Measurements on Pt yield a work function of 5.93 eV.

Measurements on Ag (one particular crystal face) yield a work function of 4.64 eV.

Measurements on Si ((111) face, 7.5e+15 carriers per cm³, p-type, sputtered and annealed, slight residual C and O) yield a work function of 4.5 eV.

By experiment, one obtains for Th (mean of literature values) a work function of 3.47 eV.